Values from experiment

Experiments find that CaSO4(H2O)2 (gypsum, 298 K) has an elastic constant C66 of 10.4 GPa.

Experiments find that PbMoO4 has an elastic constant C66 of 34.8 GPa.

Experiment gives NiSO4(H2O)6 (tetragonal, 298 K) an elastic constant C66 of 17.79 GPa.

Experiments find that K0.8Na0.2NbO3 (constant field, [001]c-poled multidomain crystal, effective 4mm symmetry, 298 K) has an elastic constant C66 of 85 GPa.

Experiment gives KH2AsO4 (293 K) an elastic constant C66 of 7 GPa.

Experiment gives MgSiO3 (enstatite, orthorhombic pyroxene, 298 K) an elastic constant C66 of 82 GPa.

Experiments find that Hf (298 K) has an elastic constant C66 of 52 GPa.

Experiments find that Al2SiO5 (sillimanite, 298 K) has an elastic constant C66 of 89.3 GPa.

Experiments find that CdGeAs2 has an elastic constant C66 of 42.3 GPa.

Experiments find that HIO3 (orthorhombic, 293 K) has an elastic constant C66 of 17.4 GPa.

Experiments find that RbH2AsO4 (tetragonal) has an elastic constant C66 of 4.31 GPa.

Experiment gives BaSO4 (barite, 298 K) an elastic constant C66 of 27.7 GPa.

Experiments find that KH2PO4 (tetragonal, 298 K) has an elastic constant C66 of 6.24 GPa.

Experiment gives Mg (P63/mmc, hcp, from (c11-c12)/2) an elastic constant C66 of 16.8 GPa.

Experiment gives Mg0.8Fe0.2SiO3 (orthorhombic pyroxene, 298 K) an elastic constant C66 of 78.1 GPa.

Experiment gives Ga (orthorhombic) an elastic constant C66 of 40 GPa.